Measured properties

IrF6 (bcc) | experimental | melting point 317.1 K